Co2MnSi (full-Heusler, given as conductivity, 300 K) was studied experimentally, and its resistivity equals 21.7 μΩ cm. Cu0.7962Pd0.2038 (350 K) was studied experimentally, and its resistivity equals 17.41 μΩ cm. As measured, Pt (1673 K) is found to have a resistivity of 53.35 μΩ cm. Ti (polycrystal, as-cast, 298 K) was studied experimentally, and its resistivity equals 47.8 μΩ cm. As measured, Ta (ideal, residual resistivity subtracted, 250 K) is found to have a resistivity of 11 μΩ cm. As measured, Al (150 K) is found to have a resistivity of 1.01 μΩ cm. Mo (293 K) was studied experimentally, and its resistivity equals 5.38 μΩ cm. Au (373 K) was studied experimentally, and its resistivity equals 2.84 μΩ cm. K (conductivity) was studied experimentally, and its resistivity equals 5.88 μΩ cm. Au0.9Ga0.1 (polycrystal, annealed and quenched solid solution, 295 K) was studied experimentally, and its resistivity equals 21.79 μΩ cm. Cu0.890Al0.110 (alloy, composition converted from wt%, 300 K) was studied experimentally, and its resistivity equals 9.68 μΩ cm. Cd (293 K) was studied experimentally, and its resistivity equals 7.28 μΩ cm.